When ZnAl2O4 (Fd-3m, powder, spinel, isothermal, 2nd-order Birch-Murnaghan fit, K'=4 fixed, 900 K) is measured, the bulk modulus is 154 GPa.